Experimental results

By experiment, one obtains for Nb3Al (high-purity powder, solid-state reacted, annealed at 700 C) a superconducting temperature of 19 K.
Measurements on TlBa2Ca2Cu3O8.5 (nominal oxygen content) yield a superconducting temperature of 110 K.
Measurements on Mo0.48Rh0.32P0.2 (amorphous) yield a superconducting temperature of 6.5 K.
By experiment, one obtains for YPt2B2C (I4/mmm, LuNi2B2C type) a superconducting temperature of 10 K.
Measurements on Hg (α) yield a superconducting temperature of 4.2 K.
Measurements on Ba0.6K0.4BiO3 (Pm-3m, approximate maximum value) yield a superconducting temperature of 31 K.
By experiment, one obtains for Nb3Ga a superconducting temperature of 20 K.
Measurements on La1.8Sr0.2CuO4 (bulk superconductivity) yield a superconducting temperature of 36 K.
By experiment, one obtains for DyMo6S8 a superconducting temperature of 2.1 K.
By experiment, one obtains for Cd (hexagonal) a superconducting temperature of 0.56 K.
Measurements on Be90Al10 (amorphous, vapour quenched) yield a superconducting temperature of 7.2 K.
By experiment, one obtains for Nb2Pd0.8Ru0.2S5 (polycrystal, nominal composition) a superconducting temperature of 6.9 K.